formula & method & activation energy of diffusion [kJ/mol] \\
\hline
Mo (Im-3m, bcc, for C) & experiment & 172 \\
SiO2 (amorphous, for Ar) & experiment & 105 \\
Cu (Fm-3m, fcc, for O) & experiment & 66.9 \\
AgI (for Cu, 453 to 703 K) & experiment & 9.6 \\
Zr0.968Nb0.032 (for Zr, 1173 to 1473 K) & experiment & 107.6 \\
Hf (P63/mmc, α, hcp, for Hf, along c) & experiment & 370 \\
Fe (Fm-3m, γ (fcc), for H) & experiment & 41.6 \\
Ti (β, high-temperature term of two-exponential fit, for Mn, 1200 to 1900 K) & experiment & 270 \\
Pb (for Tl, 479 to 596 K) & experiment & 102 \\
Fe0.778Cr0.222 (for Fe, 1273 to 1473 K) & experiment & 218.6 \\
Zr (P63/mmc, α (hcp), for C) & experiment & 151.6 \\
Ag (for Au, 991 to 1198 K) & experiment & 199 \\
Al (for Al, 729 to 916 K) & experiment & 142 \\
Al0.99Ag0.01 (chemical interdiffusion coefficient, for Ag, 773 to 868 K) & experiment & 123.5 \\
Cu0.8Zn0.2 (α, chemical interdiffusion coefficient, for Zn) & experiment & 152.9 \\
Co0.49Ni0.51 (polycrystal, paramagnetic region, for Ni) & experiment & 253.7 \\